compound & method & density [g/cm³] \\
\hline
Pb2Cu2(SO4)(SeO3)(OH)4 (munakataite, X-ray density) & experiment & 5.526 \\
Y2O3 (Nd-doped, 2.7e20 Nd per cm3, 132 K) & experiment & 5.071 \\
PuBi (fcc) & experiment & 11.62 \\
RbInSnSe4 (polycrystal, cubic, calculated from X-ray cell) & experiment & 4.637 \\
Mg0.78Fe0.22SiO3 (bronzite, natural, 298 K) & experiment & 3.365 \\
NaCl (Fm-3m, halite, at STP) & experiment & 2.163 \\
Na1.28Ca4.18Mg0.18Al10.30Si25.71O72(H2O)34 (C2/m, stilbite, from X-ray cell) & experiment & 2.23 \\
Er3Al5O12 (Ia-3d, garnet) & experiment & 6.397 \\
Tl (α (hexagonal)) & experiment & 11.85 \\
LiZr2(PO4)3 (X-ray density) & experiment & 3.16 \\
Bi (R-3m, calculated from cell) & experiment & 9.753 \\
PSBr3(H2O) (291 K) & experiment & 2.794 \\
Gd3Ge1.45Se7 (hexagonal, calculated from X-ray cell) & experiment & 6.716 \\
HgCrO4(H2O)0.5 (C2/c, monoclinic) & experiment & 5.51 \\
ZrN (Fm-3m, NaCl type, from lattice constant) & experiment & 7.29 \\
ZnPtF6 (R-3, powder, LiSbF6 type) & experiment & 6.31 \\
Ag2CO3 (P21, monoclinic) & experiment & 6.077 \\
K2S2O6 & experiment & 2.278 \\
Rh (293 K) & experiment & 12.42 \\
Ca2NaH(SiO3)3 (pectolite) & experiment & 2.86 \\
Th2Al & experiment & 9.604 \\
Mn2SiO4 (Pnma, tephroite) & experiment & 4.043 \\
Rh (initial density of shock-wave samples) & experiment & 12.422 \\
Cu2MnGeS4 (orthorhombic) & experiment & 4.0999 \\
Pb(IO3)2 (orthorhombic, 298 K) & experiment & 6.5 \\
CuBr (F-43m, sphalerite) & experiment & 5.06 \\
Mg3Al2(SiO4)3 (pyrope, printed as specific gravity of mineral) & experiment & 3.5 \\
FeSb2S4 (berthierite, calculated from cell data) & experiment & 4.66 \\
CaTiSiO5 (titanite, specific gravity, natural mineral) & experiment & 3.52 \\
Pd3As (tetragonal, synthetic) & experiment & 10.88 \\
ZnS (F-43m, sphalerite, 298 K) & experiment & 4.088 \\
Na2Ca2Al6Si9O30(H2O)8 (mesolite, given as specific gravity) & experiment & 2.26 \\